- Mo (Im-3m, bcc, 298 K): standard entropy (experimental) 6.83 cal/(mol K)
- CoSb3 (298 K): standard entropy (experimental) 38.7 cal/(mol K)
- Co (α, 298 K): standard entropy (experimental) 7.18 cal/(mol K)
- Gd2(SO4)3(H2O)8 (298 K): standard entropy (experimental) 158.8 cal/(mol K)